## ThC2 (film, from Richardson plot, thick coating)
Lab-measured results
work function: 3.5 eV